{"formula": "ZnFe2(AsO4)2(OH)2(H2O)4 (ojuelaite)", "source": "experimental", "unit cell": "a = 10.247 Å, b = 9.665 Å, c = 5.569 Å"}
{"formula": "YbFeCuO4 (R-3m, (1,1)-type)", "source": "experimental", "unit cell": "c = 23.97 Å"}